Values from experiment

BaSi2 (300 to 1373 K) by measurement -> linear thermal expansion coefficient 8.4 10⁻⁶/K
Cd (polycrystal, directional average of measured single-crystal data, 200 K) by measurement -> linear thermal expansion coefficient 29.8 10⁻⁶/K
V8C7 (ordered cubic, ordered, at order-disorder transition, 1413 K) by measurement -> linear thermal expansion coefficient 6.2 10⁻⁶/K
W2C (P63/mmc, Fe2N type) by measurement -> linear thermal expansion coefficient 3.84 10⁻⁶/K
SrSmCo1.4Mn0.6O6 (double perovskite, oxygen-deficient (O6-delta), wide-range average, may include chemical expansion, 298 to 1123 K) by measurement -> linear thermal expansion coefficient 18 10⁻⁶/K
Pb (nominal average) by measurement -> linear thermal expansion coefficient 29.3 10⁻⁶/K
Al2O3 (ceramic, commercial sintered alumina, 99.7 wt% Al2O3, 293 to 1273 K) by measurement -> linear thermal expansion coefficient 8 10⁻⁶/K
Te (along c, 200 K) by measurement -> linear thermal expansion coefficient -2.3 10⁻⁶/K
U3Si2 (298.15 to 1473.15 K) by measurement -> linear thermal expansion coefficient 15 10⁻⁶/K
Mg (along c, 288 to 308 K) by measurement -> linear thermal expansion coefficient 27.1 10⁻⁶/K
RbHSO4 (along b, 100 K) by measurement -> linear thermal expansion coefficient 30 10⁻⁶/K
MnO by measurement -> linear thermal expansion coefficient 12 10⁻⁶/K
CrO2 (P42/mnm, rutile, along c, 643 K) by measurement -> linear thermal expansion coefficient -0.1 10⁻⁶/K
Li2Al2Si4O12 (β, along c, 298 to 1273 K) by measurement -> linear thermal expansion coefficient 6.45 10⁻⁶/K
CeO2 (ceramic, 99+% pure) by measurement -> linear thermal expansion coefficient 10 10⁻⁶/K
Ca0.98Mn0.87Mg0.10Zn0.05SiO4 (olivine, mean over high-temperature range, along c) by measurement -> linear thermal expansion coefficient 14.5 10⁻⁶/K